Laboratory data

TiAl by measurement -> linear thermal expansion coefficient 12 10⁻⁶/K